## Si3N4
Experimental results
Vickers hardness: 17 GPa

## Si ((100) face, load 50 gf, 298 K)
Experimental results
Vickers hardness: 11 GPa

## Ti3GeC2 (polycrystal, 312 MAX phase, 10 N load, fine-grained)
Experimental results
Vickers hardness: 5 GPa

## BaSnO3 (ceramic, cubic)
Experimental results
Vickers hardness: 5 GPa

## C (Fd-3m, diamond, natural type Ia)
Experimental results
Vickers hardness: 92 GPa

## Si3N4 (ceramic, HV20, sintered, density 3.24 g/cm3)
Experimental results
Vickers hardness: 15 GPa

## RbCl (Fm-3m, NaCl structure, 298 K)
Experimental results
Vickers hardness: 0.093 GPa

## Se (amorphous, 298 K)
Experimental results
Vickers hardness: 0.35 GPa

## CaCO3 (R-3c, calcite)
Experimental results
Vickers hardness: 1.4 GPa

## TiB2 (ceramic, load 5 N, fine-grained, sintered 1200 C at 4 GPa, 1-3% porosity, 1173 K)
Experimental results
Vickers hardness: 9.1 GPa

## VC0.84 (fully ordered, grains about 17 um)
Experimental results
Vickers hardness: 24 GPa

## Al61Cr12Ti27 (Meyer hardness, 1.08 HV, load about 2 N)
Experimental results
Vickers hardness: 3.5 GPa

## Ti2SC (polycrystal, average over 2 to 300 N, hot-pressed, about 6 vol% anatase impurity)
Experimental results
Vickers hardness: 8 GPa

## TiN (ceramic, load 5 N, nanocrystalline, sintered 1200 C at 4 GPa, 1-3% porosity, 293 K)
Experimental results
Vickers hardness: 14 GPa

## TiB2 (ceramic, load 5 N, 96% dense, high-pressure sintered from 400 nm powder, 293 K)
Experimental results
Vickers hardness: 18 GPa

## LaB6 (polycrystal, load 0.294 and 0.49 N)
Experimental results
Vickers hardness: 22 GPa

## ZrP2O7 (ceramic, about 96% dense)
Experimental results
Vickers hardness: 4.5 GPa

## Mn3N2 (polycrystal, 9.8 N load, about 97% dense)
Experimental results
Vickers hardness: 9.9 GPa

## BaTiO3 (polycrystal)
Experimental results
Vickers hardness: 7.9 GPa

## Al2O3 (ceramic, 99.7% pure, >99% dense, 2 um grains)
Experimental results
Vickers hardness: 16 GPa

## Mg2Si
Experimental results
Vickers hardness: 4.2 GPa

## Mo (298 K)
Experimental results
Vickers hardness: 1.5 GPa